LiNbO3 (at 4000 nm, in the basal plane) | measured | refractive index 2.1
SrSO4 (at 589 nm, celestite, greatest principal value, 298 K) | measured | refractive index 1.6
Cu(UO2)2(SO4)2(OH)2(H2O)6 (at 589 nm, johannite, Colorado specimen, least principal value) | measured | refractive index 1.6
NiSi2 (film, at 344.4 nm, polycrystalline film) | measured | refractive index 1.8